Laboratory data

- TlCl (for Cl, 543 to 693 K): diffusion prefactor D0 (measured) 0.033 cm²/s
- Ti0.867Mn0.133 (for Ti, 1073 to 1773 K): diffusion prefactor D0 (measured) 0.0061 cm²/s
- Si (deuterium, for D): diffusion prefactor D0 (measured) 0.009 cm²/s
- Pt (for Pt): diffusion prefactor D0 (measured) 0.22 cm²/s